Values from experiment

composition, source, refractive index
"KAl3Si3O10(OH)2 (at 589 nm, muscovite, Fe-free, middle principal value)", measured, 1.582
Co (at 2200 nm), measured, 5.65
"Mg2SiO4 (at 589 nm, forsterite, single value for anisotropic crystal)", measured, 1.63
CdTe (average index), measured, 2.74